formula, source, unit cell
La1.061Fe4B4 (298 K), lab-measured, a = 7.2 Å
"CoPt3 (Pm-3m, L1_2, ordered, 973 K)", lab-measured, a = 3.83 Å
"Ta (polycrystal, arc melted)", lab-measured, a = 3.3 Å
"Sr3Ta4Ti4O21 (P63/mcm, powder, hexagonal)", lab-measured, "a = 9 Å, c = 11.5 Å"
"MnTe (P63/mmc, NiAs type)", lab-measured, "a = 4.14 Å, c = 6.7 Å"
"TiAu (α, two-phase alloy, 50 at.% Au)", lab-measured, "a = 3.33 Å, c = 6.03 Å"
"Se (α-Se8 (monoclinic), P21/n setting, 293 K)", lab-measured, "a = 9.05 Å, b = 9.08 Å, c = 11.6 Å"
"CaSi2 (I41/amd, α-ThSi2 type)", lab-measured, "a = 4.28 Å, c = 13.53 Å"
Rb2Mo6Se6 (P63/m), lab-measured, c = 4.49 Å
GdBaSrCu3O7, lab-measured, "a = 3.85 Å, c = 11.53 Å"
MgSiO3 (orthorhombic perovskite), lab-measured, c = 6.92 Å
"HgI2 (α (red, tetragonal))", lab-measured, "a = 4.36 Å, c = 12.45 Å"
SrNb4O11 (tetragonal), lab-measured, "a = 52.5 Å, c = 7.88 Å"
"HoCo0.6Ni0.4 (I41/amd, MoB type)", lab-measured, "a = 3.9 Å, c = 20.7 Å"
"ThMn2Si2 (I4/mmm, ThCu2Si2 type, 77 K)", lab-measured, "a = 4 Å, c = 10.45 Å"
"Ca3Fe2Si3O12 (Ia-3d, andradite garnet, 100 K)", lab-measured, a = 12.05 Å